| composition | exciton binding energy [meV], lab-measured |
|---|---|
| CuCl (F-43m, zincblende, 4 K) | 190 |
| AgCl (free exciton) | 23 |
| Ge (indirect free exciton, 4.2 K) | 4.2 |
| CuGaS2 (I-42d, chalcopyrite, effective Rydberg from absorption edge fit) | 29 |
| CuCl (point group Td) | 190 |
| ZnSe (F-43m, zincblende, exciton Rydberg) | 21 |
| AlAs (low temperature) | 20 |
| ZnO (P63mc, wurtzite, direct, C exciton) | 49 |
| CdTe (F-43m, zincblende) | 10 |
| GaN (hexagonal) | 28 |
| InP | 5 |
| CdTe (F-43m, zincblende, exciton Rydberg) | 10 |
| CuInSe2 | 5.1 |
| BN (hexagonal) | 130 |
| Ge (Fd-3m, diamond, higher of two listed values) | 4.2 |
| CuGaS2 (Γ5 exciton) | 39 |
| PbI2 (2H, ground-state exciton, derived with hydrogenic model) | 63 |